{"formula": "Ca2SiO3Cl2 (α)", "source": "experimental", "unit cell": "a = 10.71 Å, c = 9.35 Å"}
{"formula": "LiFePO4 (olivine, axes with b longest, not standard Pnma setting)", "source": "experimental", "unit cell": "a = 6.008 Å, b = 10.334 Å, c = 4.693 Å"}
{"formula": "Ni(OH)1.5Cl0.5 (P-3m1, CdI2 type (C6))", "source": "experimental", "unit cell": "a = 3.16 Å, c = 5.37 Å"}
{"formula": "Cs4Ge4(NH3)9", "source": "experimental", "unit cell": "a = 11.295 Å, b = 11.643 Å, c = 17.237 Å"}
{"formula": "TbB4 (P4/mbm, powder, ThB4 type)", "source": "experimental", "unit cell": "a = 7.12 Å, c = 4.031 Å"}
{"formula": "Mn (cubic, 298 K)", "source": "experimental", "unit cell": "a = 8.9 Å"}
{"formula": "BaTiO3 (Pm-3m, cubic perovskite, cubic, 474 K)", "source": "experimental", "unit cell": "a = 4.012 Å"}
{"formula": "ZnYb4S7 (monoclinic)", "source": "experimental", "unit cell": "a = 12.57 Å, b = 3.8 Å, c = 11.32 Å"}
{"formula": "SnS (α, orthorhombic)", "source": "experimental", "unit cell": "a = 11.19 Å, b = 3.98 Å, c = 4.33 Å"}
{"formula": "Sr0.99Eu0.01AlSiN3 (CaAlSiN3 type)", "source": "experimental", "unit cell": "a = 9.843 Å, b = 5.76 Å, c = 5.177 Å"}
{"formula": "TaSe3 (monoclinic, first setting, unique axis c along chains)", "source": "experimental", "unit cell": "b = 9.829 Å, c = 3.495 Å"}
{"formula": "NaSmSiO4 (I4/m)", "source": "experimental", "unit cell": "a = 11.84 Å, c = 5.45 Å"}
{"formula": "MnS (P63mc, γ, wurtzite)", "source": "experimental", "unit cell": "a = 3.983 Å, c = 6.45 Å"}
{"formula": "Cu2Pb2(SeO4)(SeO3)(OH)4 (schmiederite)", "source": "experimental", "unit cell": "a = 9.92 Å"}
{"formula": "Rh0.947Mo0.053 (Fm-3m, fcc, annealed at 1800 C)", "source": "experimental", "unit cell": "a = 3.809 Å"}
{"formula": "WSi2 (P6222, hexagonal C40)", "source": "experimental", "unit cell": "a = 4.61 Å, c = 6.415 Å"}